## Cr (film, at 500 nm)
Measured results
refractive index: 2.86

## MgPt(CN)4(H2O)7 (at 589 nm, middle principal value)
Measured results
refractive index: 1.561

## AlO(OH) (at 589 nm, II, middle principal value)
Measured results
refractive index: 1.652

## GaP (at photon energy near the band gap, 300 K)
Measured results
refractive index: 3.3

## Ca2Y(AsO4)(WO4)2 (I41/a, at 589 nm, paraniite-(Y), along c)
Measured results
refractive index: 1.92

## ZnSe (at 2000 nm)
Measured results
refractive index: 2.45

## Ni (at 1000 nm)
Measured results
refractive index: 2.63

## BaCa2Si3O9 (at 589 nm, walstromite, least principal value)
Measured results
refractive index: 1.668

## Al2O3 (R-3c, at 589 nm, corundum, Cr-doped (synthetic ruby), flux-grown, with flux inclusions, least principal value)
Measured results
refractive index: 1.76

## CaAl2Si4O12(H2O)4 (at 589 nm, laumontite, greatest principal value)
Measured results
refractive index: 1.525

## Ca3Si6O15(H2O)8 (at 589 nm, nekoite, mean index)
Measured results
refractive index: 1.535

## Pt(NH3)5Cl(SO4)Cl (middle principal value)
Measured results
refractive index: 1.674

## As2S3 (at 589 nm, middle principal value)
Measured results
refractive index: 2.81

## Se (film, mean over transparent range, 0.7 to beyond 25 um)
Measured results
refractive index: 2.5

## MgCO3 (R-3c, at 589 nm, magnesite, natural sample, probably slightly iron-bearing, along c)
Measured results
refractive index: 1.518

## Ca3Mn(OH)6(SO4)2(H2O)3 (at 589 nm, middle principal value)
Measured results
refractive index: 1.656

## LiNbO3 (at 632.8 nm, congruently melting composition, slightly Li-deficient, along c, 297.65 K)
Measured results
refractive index: 2.2028

## MgCO3(H2O)5 (at 589 nm, lansfordite, greatest principal value)
Measured results
refractive index: 1.508

## InSb (at 590 nm, 300 K)
Measured results
refractive index: 4.22

## Al(OH)3 (at 589 nm, nordstrandite, least principal value)
Measured results
refractive index: 1.58

## Be2SiO4 (at 589 nm, phenakite, greatest principal value)
Measured results
refractive index: 1.671

## SiO2 (amorphous, at 656.3 nm, fused quartz, 297 K)
Measured results
refractive index: 1.4564

## RbH2PO4 (at 589 nm, tetragonal, in the basal plane)
Measured results
refractive index: 1.5078

## SbNbO4 (Pna21, at 589 nm, stibiocolumbite, natural mineral, may contain Ta, middle principal value)
Measured results
refractive index: 2.419